Measured properties

- Ca(OH)2 (at 589 nm, trigonal, along c): refractive index (measured) 1.5